K2MnO4 (for Mn, 298 K) was studied experimentally, and its effective paramagnetic moment equals 1.75 μB. As measured, ErPdSb (F-43m, MgAgAs type, for Er) is found to have an effective paramagnetic moment of 9.77 μB. La0.7Sr1.3CoO4 (powder, K2NiF4 type, Curie-Weiss fit above 600 K, for Co) was studied experimentally, and its effective paramagnetic moment equals 3.72 μB. NdS1.37 (1e+21 carriers per cm³, for Nd) was studied experimentally, and its effective paramagnetic moment equals 3.58 μB. AmAs (for Am) was studied experimentally, and its effective paramagnetic moment equals 1.36 μB. As measured, Tb2O3 (body-centred cubic, for Tb) is found to have an effective paramagnetic moment of 9.63 μB. As measured, HoRh2Si2 (nearly constant across Y substitution series, for Ho) is found to have an effective paramagnetic moment of 10.6 μB. PdF2 (TiO2 type, for Pd) was studied experimentally, and its effective paramagnetic moment equals 1.84 μB.